Reported measurements

Q: What Néel temperature has been measured for Mn?
A: 90 K.

Task: give the experimental result for SrTcO3 (perovskite).
Answer: Néel temperature 1023 K